Laboratory data

According to lab measurements, LiNbO3 (R3c) has a piezoelectric coefficient d22 of 20.4 pC/N.
In the laboratory, Li2SO4(H2O) (298 K) shows a piezoelectric coefficient d22 of 15 pC/N.
In the laboratory, Li2SO4(H2O) shows a piezoelectric coefficient d22 of 16 pC/N.
In the laboratory, LiNbO3 shows a piezoelectric coefficient d22 of 20.9 pC/N.